Experimental results

[lab-measured] Pr2Fe14B (8j2 site, for Fe, 298 K): hyperfine field = 33.8 T
[lab-measured] HgCr2Se4 (dilute Cd probe at A-site (Hg site), for Cd, 77 K): hyperfine field = 9.4 T
[lab-measured] Fe2O3 (powder, maghemite, two-sextet fit, sites not separated; magnetite oxidised in air at 280 °C, for Fe, 298 K): hyperfine field = 49.4 T
[lab-measured] Fe2O3 (maghemite (γ), A and B sites unresolved, for Fe, 80 K): hyperfine field = 51.7 T
[lab-measured] FeOOH (feroxyhyte, for Fe, 295 K): hyperfine field = 42 T
[lab-measured] Co0.08Pd0.92 (dilute 57Fe impurity from 57Co source, for Fe, 88 K): hyperfine field = 33 T
[lab-measured] Co (P63/mmc, hcp, at interstitial positive muon, negative sign, Lorentz and dipolar fields subtracted, for mu+, 4 K): hyperfine field = 0.61 T
[lab-measured] FeRh (polycrystal, bcc, antiferromagnetic phase, ribbon, for Fe, 298 K): hyperfine field = 25.5 T